Experimental results

[experimental] CoZn3 (β1, β-Mn type): unit cell = a = 6.33 Å
[experimental] HgS (α (cinnabar)): unit cell = a = 4.142 Å, c = 9.489 Å
[experimental] RbPbBP2O8 (tetragonal): unit cell = a = 7.213 Å, c = 13.987 Å
[experimental] Sr1.76La0.16Ba0.08FeMoO6 (I4/m, polycrystal, tetragonal double perovskite): unit cell = a = 5.579 Å, c = 7.908 Å
[experimental] TiCr2 (γ2, hexagonal high-temperature form): unit cell = a = 4.932 Å, c = 7.961 Å
[experimental] NbB2 (P6/mmm, C32, B-rich): unit cell = a = 3.085 Å, c = 3.311 Å
[experimental] Tl2BaFe(NO2)6: unit cell = a = 10.57 Å
[experimental] LaFe0.5V0.5O3 (GdFeO3 type, Pbnm setting): unit cell = b = 5.557 Å